TlMg has an energy gap of 0 eV. It is a metal.

What is the energy gap of Mg10Ir19B16? It has none, as it is a metal.